When AlN (film, 7.3e+14 carriers per cm³, n-type, Si-doped, 298 K) is measured, the electron mobility is 426 cm²/(V s).